Measured properties

Re (298 K) was studied experimentally, and its Debye temperature equals 275 K.